Measured properties

composition & method & unit cell \\
\hline
Ag2Te (cubic (II), 523 K) & experiment & a = 6.585 Å \\
USnCo (P-62m, Fe2P type) & experiment & a = 7.145 Å, c = 4.001 Å \\
GaGd (CrB type) & experiment & a = 4.343 Å, b = 11.017 Å, c = 4.114 Å \\
AuBe5 (MgCu2 type (C15), A sites partly occupied by Be) & experiment & a = 6.69 Å \\
NaGdCl4 (triclinic) & experiment & a = 7.028 Å, b = 6.763 Å, c = 6.667 Å \\
K2PtCl4 (tetragonal) & experiment & c = 4.13 Å \\
Li4.5Cs1.5(H2O)4.9Al6Si6O24 (P63, cancrinite type) & experiment & a = 12.433 Å, c = 4.969 Å \\
NbC (fcc (γ)) & experiment & a = 4.461 Å \\
Cs0.3V2O5 (P63/m, hexagonal, sub-cell) & experiment & a = 14.36 Å \\
CoCl2 (R32) & experiment & a = 3.545 Å, c = 17.44 Å \\
K3(Cu5AlO2)(AsO4)4 (dmisokolovite) & experiment & a = 17.085 Å, b = 5.719 Å, c = 16.533 Å \\
Co2C (orthorhombic, Co2C type) & experiment & a = 2.891 Å, b = 4.463 Å, c = 4.369 Å \\